{"formula": "Cu2Pb5(SO4)3CO3(OH)6 (caledonite, specific gravity)", "source": "lab-measured", "density [g/cm³]": 5.8}
{"formula": "La2ZrS5", "source": "lab-measured", "density [g/cm³]": 5.065}